Measured properties

When C60 (fullerite) is measured, the ionisation energy is 6.1 eV.
When MgO (film, (001) face, approximate value) is measured, the ionisation energy is 6.5 eV.
When CdSe (film, sintered nanocrystal film, surface in air) is measured, the ionisation energy is 5.92 eV.
When GaSb ((110) face) is measured, the ionisation energy is 4.76 eV.
When Si ((111) face, cleaved surface, indirect threshold) is measured, the ionisation energy is 5.15 eV.
Researchers measured BiSeI (approximate, BiOI contamination on sample surface) and found that its ionisation energy is 6.3 eV.
Researchers measured Ge (sum of gap and electron affinity) and found that its ionisation energy is 4.9 eV.
When CdTe is measured, the ionisation energy is 5.7 eV.